Measured properties

Q: What magnetic order has been measured for Ho0.8Lu0.2B12?
A: antiferromagnetic.

Task: give the experimental result for Yb2O2S (P-3m1).
Answer: magnetic order antiferromagnetic